As measured, LiTaO3 (along c, 300 K) is found to have an electronic permittivity of 4.53. ZnO (in the basal plane) was studied experimentally, and its electronic permittivity equals 3.7. As measured, CsCl (optical frequencies) is found to have an electronic permittivity of 2.62. PbSe (Fm-3m, rock-salt) was studied experimentally, and its electronic permittivity equals 25.2. AlAs (F-43m, zincblende) was studied experimentally, and its electronic permittivity equals 8.16. As measured, Ga0.35In0.65As (polycrystal, 300 K) is found to have an electronic permittivity of 10.85. As measured, AgBr (Fm-3m, NaCl type) is found to have an electronic permittivity of 4.62. KZnF3 (Pm-3m, cubic perovskite) was studied experimentally, and its electronic permittivity equals 2.34. MgO (optical frequencies) was studied experimentally, and its electronic permittivity equals 2.95. CuGaS2 (along c) was studied experimentally, and its electronic permittivity equals 6.1. As measured, C (diamond, square of refractive index) is found to have an electronic permittivity of 5.66. As measured, Sb2Se3 (Pnma, orthorhombic, in the basal plane) is found to have an electronic permittivity of 13.7. SiC (P63mc, 6H, in the basal plane, 300 K) was studied experimentally, and its electronic permittivity equals 6.52. PbI2 (along c) was studied experimentally, and its electronic permittivity equals 5.9. GaP (F-43m, zincblende) was studied experimentally, and its electronic permittivity equals 9.03. As measured, TiO2 (P42/mnm, rutile, direction not clearly stated) is found to have an electronic permittivity of 7. As measured, LiF (square of refractive index) is found to have an electronic permittivity of 1.9. ZnSe (F-43m, zincblende) was studied experimentally, and its electronic permittivity equals 6.3. Hg0.8Cd0.2Te (approximate, optical range, 77 K) was studied experimentally, and its electronic permittivity equals 14. CaF2 (Fm-3m, fluorite, at optical frequencies) was studied experimentally, and its electronic permittivity equals 2.06. HgTe (F-43m, zincblende, 300 K) was studied experimentally, and its electronic permittivity equals 15. As measured, LiCl is found to have an electronic permittivity of 2.79. Ga2Se3 was studied experimentally, and its electronic permittivity equals 8.9. As measured, KBr (low temperature) is found to have an electronic permittivity of 2.39.